Laboratory data

In the laboratory, Mg1.8Fe0.2SiO4 (olivine, isotropic average, 300 K) shows a shear modulus of 78 GPa.
According to lab measurements, SiO2 (quartz, isotropic polycrystalline average) has a shear modulus of 46 GPa.
According to lab measurements, Nb2AlC (211 MAX phase) has a shear modulus of 117 GPa.
In the laboratory, In (face-centered tetragonal) shows a shear modulus of 3.7 GPa.
In the laboratory, Fe72.5Ga27.5 (Im-3m, A2, along [110]) shows a shear modulus of 7.5 GPa.
In the laboratory, Cu shows a shear modulus of 46 GPa.
In the laboratory, Al (polycrystal, 99.99% purity) shows a shear modulus of 25 GPa.
In the laboratory, Zn shows a shear modulus of 37 GPa.